formula & method & Vickers hardness [GPa] \\
\hline
SiC (ceramic, load 9.8 N, hot-pressed with 1 vol% Y2O3, about 96% dense) & experiment & 20 \\
Al2O3 (ceramic, sintered, 99.7 wt% pure) & experiment & 26.5 \\
AlN (ceramic, 1 N load, 99.3% dense) & experiment & 8.18 \\
VC0.87 (polycrystal, quenched, disordered, hot pressed) & experiment & 25.9 \\
Cr2O3 (hexagonal) & experiment & 23 \\
CaCO3 (R-3c, calcite, microhardness) & experiment & 1.1 \\
Cr3C2 (298 K) & experiment & 18 \\
Pd80Si20 (amorphous, 293 K) & experiment & 3.19 \\
ZnO(Al2O3)3 (ceramic, 100 g load) & experiment & 13 \\
SiC (ceramic, 293 K) & experiment & 26 \\
TiN (ceramic, grain size about 60 nm, load 0.5 N) & experiment & 31.5 \\
MgAl2O4 (Fd-3m, ceramic, spinel, transparent ceramic, grain size 23 um) & experiment & 13.6 \\
SiC (ceramic, plasma pressure compacted at 1600 C, 99.8% dense) & experiment & 21.1 \\
B4C & experiment & 40 \\
Ca5(PO4)3F (apatite) & experiment & 6.1 \\
Y2Si2O7 (ceramic, γ, 94% dense, about 5 vol% excess silica, Li-doped) & experiment & 6.1 \\
Fe (Im-3m, bcc, Meyer hardness, 1.08 HV) & experiment & 1.512 \\
HfN (ceramic, hot isostatically pressed, about 5% porosity) & experiment & 14.5 \\
Au (bulk reference value) & experiment & 0.216 \\
Si3N4 & experiment & 18.5 \\
ZrO2 (monoclinic) & experiment & 7.3 \\
SiC (ceramic, 6H, 1 kgf load, sintered with 0.6 wt% B and 2 wt% C, 1.9% porosity, 96% 6H) & experiment & 24.1 \\
PbZn0.1Nb0.2Zr0.329Ti0.371O3 (ceramic, perovskite, 0.65 um grain size) & experiment & 5 \\
KBr (Fm-3m, NaCl structure, 298 K) & experiment & 0.098 \\